Laboratory data

compound, source, Debye temperature [K]
"Au (from Grüneisen resistance formula, resistivity)", experimental, 190
"C (Fd-3m, diamond, from specific heat near T = half the Debye temperature, calorimetric)", experimental, 2050
"Ca (from data near half the Debye temperature, calorimetric)", experimental, 230
"Li (Im-3m, bcc)", experimental, 363